Experimental results

composition, source, linear thermal expansion coefficient [10⁻⁶/K]
"Cr0.944Fe0.056 (film, electrodeposited, 6% Fe taken as weight percent, 293 to 1323 K)", experimental, 12
"CaF2 (Fm-3m, fluorite, 300 K)", experimental, 19
Ni (200 K), experimental, 11
LaAlO3 (perovskite), experimental, 11
HfN (cubic), experimental, 6.5
"Cu (polycrystal, oxygen-free high-conductivity copper, 99.95%, 973 K)", experimental, 21
Ti2SC (along a), experimental, 8.5
"Al2SiO5 (P-1, kyanite, 298 to 1173 K)", experimental, 9.5
"Fe (Fm-3m, γ, 1400 K)", experimental, 23
"Cd (P63/mmc, A3, along c, 293 to 373 K)", experimental, 53
"Mg2Si2O6 (protoenstatite, mean, above 1080 C, along a)", experimental, 14
"Bi (mean from 0 °C, 273.15 to 373.15 K)", experimental, 12
BaCrO4 (along a), experimental, 16
"Sc2(WO4)3 (orthorhombic, along b, 293 to 1073 K)", experimental, 7.5
"Zr (commercial purity, 298 K)", experimental, 5.8
Co3O4 (298 to 1073 K), experimental, 9.3
Li2B4O7 (along c), experimental, 3.7
"Zr0.89Sc0.10Ce0.01O1.95 (ceramic, 298 to 1273 K)", experimental, 12
"NH4H2PO4 (along a, 223 to 323 K)", experimental, 32
Nd2O3 (298 to 1273 K), experimental, 11
"Se (polycrystal, hexagonal, 295 K)", experimental, 40
La0.9Sr0.1MnO3, experimental, 11
MnCr2O4 (298 to 1273 K), experimental, 9.3
"Si (film, polysilicon, random grains)", experimental, 2.8
Dy (298 K), experimental, 9.9
"Ni (film, average in polycrystalline thin film)", experimental, 13
"SiO2 (amorphous, quartz glass, 289 to 1255 K)", experimental, 0.54
"C (graphite, pyrolytic, in the basal plane)", experimental, -1
"Mg (99.8% pure, 293 K)", experimental, 25
GaSb (cubic), experimental, 6.2
SrB2O4 (along c), experimental, 33